Measurements on AgBr (298 K) yield a band gap of 2.5 eV.
Measurements on PbSeO3 yield a band gap of 3.17 eV.